{"formula": "Ge (for O, 773 to 1073 K)", "source": "experimental", "activation energy of diffusion [kcal/mol]": 46}
{"formula": "Fe0.9912Mo0.0088 (polycrystal, paramagnetic range, for Fe, 953 to 1173 K)", "source": "experimental", "activation energy of diffusion [kcal/mol]": 64}
{"formula": "Mo (polycrystal, for U, 1773 to 2273 K)", "source": "experimental", "activation energy of diffusion [kcal/mol]": 76}
{"formula": "Zr (Im-3m, polycrystal, β, for V, 1473 to 1673 K)", "source": "experimental", "activation energy of diffusion [kcal/mol]": 58}
{"formula": "Ta (polycrystal, for S, 2243 to 2383 K)", "source": "experimental", "activation energy of diffusion [kcal/mol]": 70}
{"formula": "KAl11O17 (β-alumina, for K)", "source": "experimental", "activation energy of diffusion [kcal/mol]": 5.4}
{"formula": "Au0.64Ni0.36 (63Ni tracer, for Ni, 1146 to 1193 K)", "source": "experimental", "activation energy of diffusion [kcal/mol]": 49}
{"formula": "LiAl11O17 (β-alumina, M+ self-diffusion, ideal formula, actual has excess M+, for Li, in the basal plane, 473 to 673 K)", "source": "experimental", "activation energy of diffusion [kcal/mol]": 8.7}
{"formula": "Pd0.9V0.1 (for T)", "source": "experimental", "activation energy of diffusion [kcal/mol]": 6.6}
{"formula": "Fe (Im-3m, α (bcc), below 800 C, for C)", "source": "experimental", "activation energy of diffusion [kcal/mol]": 18}
{"formula": "Fe (Im-3m, α, ferromagnetic range, for Fe, 973 to 1023 K)", "source": "experimental", "activation energy of diffusion [kcal/mol]": 60}
{"formula": "Cu (infinite dilution, for Co)", "source": "experimental", "activation energy of diffusion [kcal/mol]": 54}
{"formula": "Mo0.75W0.25 (for Mo, 1973 to 2573 K)", "source": "experimental", "activation energy of diffusion [kcal/mol]": 95}
{"formula": "U0.05Zr0.95 (γ, interdiffusion, for Zr, 1223 to 1348 K)", "source": "experimental", "activation energy of diffusion [kcal/mol]": 47}
{"formula": "Fe0.982V0.018 (polycrystal, for Fe, 1173 to 1773 K)", "source": "experimental", "activation energy of diffusion [kcal/mol]": 57}
{"formula": "PbSe (Fm-3m, rock-salt, for Pb, 673 to 1073 K)", "source": "experimental", "activation energy of diffusion [kcal/mol]": 19}
{"formula": "Ni (0.7 at.% Al, for Al, 1372 to 1553 K)", "source": "experimental", "activation energy of diffusion [kcal/mol]": 64}
{"formula": "Fe0.84Ni0.16 (for Fe, 1223 to 1473 K)", "source": "experimental", "activation energy of diffusion [kcal/mol]": 63}
{"formula": "Al (initial alloy 0.85 or 0.17 at% Cu, for Cu, 730 to 838 K)", "source": "experimental", "activation energy of diffusion [kcal/mol]": 33}
{"formula": "Ge (for Sb)", "source": "experimental", "activation energy of diffusion [kcal/mol]": 56}
{"formula": "Al2O3 (self-diffusion, for Al)", "source": "experimental", "activation energy of diffusion [kcal/mol]": 110}
{"formula": "VH0.3 (approximate value, for H)", "source": "experimental", "activation energy of diffusion [kcal/mol]": 2.5}
{"formula": "Ni (polycrystal, for Fe, 1213 to 1373 K)", "source": "experimental", "activation energy of diffusion [kcal/mol]": 61}
{"formula": "Cu0.802Sn0.198 (polycrystal, γ, for Cu, 873 to 998 K)", "source": "experimental", "activation energy of diffusion [kcal/mol]": 20}